Measured properties

Hg2Cl2 (298 K) by measurement -> formation enthalpy -264.2 kJ/mol
ScF3 (298 K) by measurement -> formation enthalpy -1648 kJ/mol
PbSe (from cell data at 650-858 K, recalculated to 298.15 K, 298.15 K) by measurement -> formation enthalpy -94.9 kJ/mol
MnSi by measurement -> formation enthalpy -60.2 kJ/mol
Ni2SiO4 (Pnma, olivine, 298.15 K) by measurement -> formation enthalpy -1405.2 kJ/mol
RbH2PO4 (298 K) by measurement -> formation enthalpy -1569.7 kJ/mol
Cr3C2 (298 K) by measurement -> formation enthalpy -97.07 kJ/mol
Ca4Al2(CO3)0.5(OH)13(H2O)4 (AFm, 298 K) by measurement -> formation enthalpy -7813.3 kJ/mol
Ca2MgSi2O7 (298 K) by measurement -> formation enthalpy -3875.2 kJ/mol
Pb(NO3)2(NH3)3 by measurement -> formation enthalpy -745.17 kJ/mol
Sr2UO5 (298 K) by measurement -> formation enthalpy -2632.9 kJ/mol
Al2SiO5 (P-1, kyanite, 298 K) by measurement -> formation enthalpy -2594.3 kJ/mol
GeO2 (298 K) by measurement -> formation enthalpy -537.5 kJ/mol
Cu6As4S9 (298 K) by measurement -> formation enthalpy -419.5 kJ/mol
CaFe(SiO3)2 (hedenbergite, 298 K) by measurement -> formation enthalpy -2838 kJ/mol
(UO2)2Cl3 (powder, 298.15 K) by measurement -> formation enthalpy -2404.5 kJ/mol
ZnSb by measurement -> formation enthalpy -14.6 kJ/mol
Ga2O3 (298 K) by measurement -> formation enthalpy -1083.5 kJ/mol
PbF2 (298 K) by measurement -> formation enthalpy -664 kJ/mol
Pb2SiO4 (298 K) by measurement -> formation enthalpy -1363.1 kJ/mol
CsBr (cubic, 298 K) by measurement -> formation enthalpy -405.4 kJ/mol
Cs2UO4 (298 K) by measurement -> formation enthalpy -1926.3 kJ/mol
C (diamond, 298 K) by measurement -> formation enthalpy 1.87 kJ/mol
CrF2 (distorted rutile, 298 K) by measurement -> formation enthalpy -758 kJ/mol
MnO2 (P42/mnm, pyrolusite, 298.15 K) by measurement -> formation enthalpy -520.7 kJ/mol
Na2Si2O5 (298.15 K) by measurement -> formation enthalpy -2470.1 kJ/mol
Al0.75Fe0.25 (θ, 298 K) by measurement -> formation enthalpy -27.9 kJ/mol
Fe2O3 (hematite) by measurement -> formation enthalpy -822 kJ/mol
NiAs (298.15 K) by measurement -> formation enthalpy -73.291 kJ/mol
BaBr2 (298.15 K) by measurement -> formation enthalpy -757.7 kJ/mol
PdS2 (298 K) by measurement -> formation enthalpy -81.2 kJ/mol
SrS (298 K) by measurement -> formation enthalpy -473 kJ/mol